Values from experiment

When CdSiO3 (298 K) is measured, the standard entropy is 98 J/(mol K). Researchers measured Bi (R-3m, 298.15 K) and found that its standard entropy is 57 J/(mol K).